Laboratory data

## Sb2Te3 (hexagonal)
Measured results
unit cell: a = 4.25 Å, c = 30.48 Å

## ThB12 (fcc)
Measured results
unit cell: a = 7.612 Å

## Cu2FeSiSe4 (tetragonal)
Measured results
unit cell: a = 5.549 Å, c = 10.951 Å

## CdI2 (P-3m1, CdI2 type)
Measured results
unit cell: a = 4.245 Å, c = 6.864 Å

## Cs2FeGe4S10(H2O)0.42 (tetragonal, 173 K)
Measured results
unit cell: a = 8.413 Å, c = 14.75 Å

## Ba3BP3O12 (orthorhombic)
Measured results
unit cell: c = 22.187 Å

## AlB2 (P6/mmm, AlB2 type)
Measured results
unit cell: a = 3.006 Å, c = 3.247 Å

## ZrCl (rhombohedral)
Measured results
unit cell: a = 3.42 Å

## Cr0.9Mo0.1 (film, 30 nm film on MgO(100))
Measured results
unit cell: a = 2.915 Å

## MnS (Fm-3m, α, rock-salt (B1), above the Neel temperature)
Measured results
unit cell: a = 5.223 Å

## LaMn0.5Ir0.5O3 (perovskite, pseudocubic subcell, cube root of volume per formula unit)
Measured results
unit cell: a = 3.93 Å

## Hg3S2Cl2 (γ (kenhsuite), orthorhombic, metastable phase)
Measured results
unit cell: c = 9.094 Å

## IrP2 (RhSb2 type)
Measured results
unit cell: b = 5.79 Å, c = 5.85 Å

## NaBi(MoO4)2 (scheelite type)
Measured results
unit cell: a = 5.267 Å, c = 11.552 Å

## Al2O3 (ι, orthorhombic)
Measured results
unit cell: a = 7.59 Å

## KCl
Measured results
unit cell: a = 6.25 Å

## TlLa5S8 (I-43d, Th3P4 type)
Measured results
unit cell: a = 8.806 Å

## MoCo3 (P63/mmc, D0_19)
Measured results
unit cell: a = 5.12 Å, c = 4.11 Å

## Pb2Ga0.5Sb1.5O6.5 (powder, cubic)
Measured results
unit cell: a = 10.443 Å

## Au3.69Ba4Ge2Te9 (orthorhombic)
Measured results
unit cell: a = 13.581 Å, b = 20.703 Å, c = 8.642 Å

## DyNi4B (P6/mmm, 298 K)
Measured results
unit cell: a = 5 Å, c = 6.966 Å

## HgAl2Te4 (structure assignment uncertain, 298 K)
Measured results
unit cell: a = 6.004 Å, c = 12.11 Å

## Cu2FeSnS4 (tetragonal (stannite))
Measured results
unit cell: a = 5.434 Å

## Cs2Cr3(BP4O14)(P4O13) (monoclinic)
Measured results
unit cell: a = 14.792 Å, b = 15.819 Å, c = 9.704 Å

## SrCe2S4 (cubic, solid solution, 50 mol% SrS in Ce2S3)
Measured results
unit cell: a = 8.718 Å

## Sr2.84(UO2)8O8(OH)6(H2O)2 (Sr-curite)
Measured results
unit cell: a = 12.314 Å, b = 12.961 Å, c = 8.405 Å

## Ni2B (I4/mcm, CuAl2 type (C16))
Measured results
unit cell: a = 4.98 Å, c = 4.24 Å

## Fe2Al5 (orthorhombic)
Measured results
unit cell: a = 7.644 Å, b = 6.411 Å, c = 4.22 Å

## Ni3Ga2 (ε, hexagonal)
Measured results
unit cell: a = 3.995 Å, c = 4.98 Å

## AgGaS2
Measured results
unit cell: c = 10.304 Å

## Al2O3 (P-4m2, δ, tetragonal spinel superstructure)
Measured results
unit cell: a = 7.93 Å, c = 23.5 Å

## NdFe10Cr2 (I4/mmm, ThMn12 type)
Measured results
unit cell: a = 8.532 Å, c = 4.769 Å